Measurements on ThSb (Fm-3m, rock-salt) yield a unit cell of a = 6.32 Å.

By experiment, one obtains for Tl2Ba2Ca2Cu3O10 (2223, tetragonal) a unit cell of a = 3.85 Å, c = 35.66 Å.

Measurements on Pb2B2S5 (P41212) yield a unit cell of a = 9.615 Å, c = 15.512 Å.

Measurements on CdSb (orthorhombic) yield a unit cell of a = 6.47 Å.

Measurements on FeO(OH) (powder, akaganeite, chloride-containing, crystallite size 35 nm) yield a unit cell of a = 10.554 Å, b = 3.034 Å, c = 10.574 Å.

By experiment, one obtains for Co2MnGe (Heusler) a unit cell of a = 5.743 Å.

By experiment, one obtains for Mg0.964Sc0.036F2.036 (P42/mnm, rutile) a unit cell of a = 4.602 Å, c = 3.057 Å.

By experiment, one obtains for Y1.2Ce0.8Fe17 (R-3m, powder, rhombohedral Th2Zn17 type, 298 K) a unit cell of a = 8.49 Å, c = 12.394 Å.

By experiment, one obtains for KAl3Si3O10(OH)2 (muscovite) a unit cell of a = 5.199 Å, b = 9.027 Å, c = 20.106 Å.

By experiment, one obtains for NaSrNb2O6F (Fd-3m, pyrochlore) a unit cell of a = 10.525 Å.

By experiment, one obtains for K3(MnO4)(CrO4) (R3m) a unit cell of a = 5.8 Å, c = 21.3 Å.

Measurements on AcF3 (hexagonal) yield a unit cell of c = 7.55 Å.

By experiment, one obtains for DyV2Al20 (Fd-3m, CeCr2Al20 type) a unit cell of a = 14.54 Å.

By experiment, one obtains for CuCdSb (cubic) a unit cell of a = 6.275 Å.

By experiment, one obtains for PuNiGa5 (P4/mmm, HoCoGa5 type) a unit cell of a = 4.245 Å, c = 6.796 Å.

Measurements on K0.8(NH4)0.2H2PO4 (288 to 298 K) yield a unit cell of a = 7.47 Å.

Measurements on Ni10P3Sn5 (Ni10P3Sn5 type, triclinic, in Ni-P-Sn sample annealed at 200 °C) yield a unit cell of b = 8.39 Å.

By experiment, one obtains for Pu (δ′, face-centred tetragonal cell, 738 K) a unit cell of a = 4.701 Å.

Measurements on CaF2 (Fm-3m, fluorite) yield a unit cell of a = 5.468 Å.

Measurements on GeSe0.75Te0.25 (hexagonal, long-c polytype) yield a unit cell of c = 46.87 Å.

Measurements on Rb2Mg(MoO4)2(H2O)2 (powder) yield a unit cell of a = 6.849 Å, b = 14.263 Å, c = 5.863 Å.

By experiment, one obtains for CdP2 (tetragonal) a unit cell of a = 5.285 Å, c = 19.787 Å.

Measurements on LaNiO3 (cubic cell) yield a unit cell of a = 3.86 Å.

Measurements on Co (beta, hcp) yield a unit cell of a = 2.502 Å, c = 4.061 Å.

By experiment, one obtains for Ta3Sb (Pm-3n, A15) a unit cell of a = 5.26 Å.

By experiment, one obtains for MnSi (P213, powder, B20, 298 K) a unit cell of a = 4.558 Å.

By experiment, one obtains for GdBa2Cu3O7 (oxygen content 7-δ) a unit cell of c = 11.708 Å.

By experiment, one obtains for Ba0.56Ti2.88Cr1.12O8 (hollandite, tetragonal) a unit cell of a = 10.053 Å, c = 2.948 Å.

By experiment, one obtains for LaTa2Al20 a unit cell of a = 14.811 Å.

Measurements on RbC60 (Fm-3m, NaCl type, 465 K) yield a unit cell of a = 14.072 Å.

By experiment, one obtains for Co3Sn2S2 (rhombohedral, 110 K) a unit cell of a = 5.359 Å.

Measurements on HgBa2Ca4Cu5O12 (P4/mmm, Hg-1245, tetragonal) yield a unit cell of a = 3.852 Å, c = 22.141 Å.